Experiment gives BeO (whisker, along its axis, 298 K) a Young's modulus of 357 GPa.
Experiments find that MgO (polycrystal, approximate) has a Young's modulus of 310 GPa.
Experiment gives BeO (alpha, 293 K) a Young's modulus of 365 GPa.
Experiments find that Si3N4 (ceramic, hot pressed, about 1% Mg and Fe impurities, stress perpendicular to pressing direction, 1273 K) has a Young's modulus of 270 GPa.
Experiment gives SiO2 (quartz) a Young's modulus of 87 GPa.
Experiments find that ZrC (ceramic, extrapolated to zero porosity, 298 K) has a Young's modulus of 448 GPa.
Experiment gives Ti3SiC2 a Young's modulus of 339 GPa.
Experiments find that Fe (ingot iron) has a Young's modulus of 205 GPa.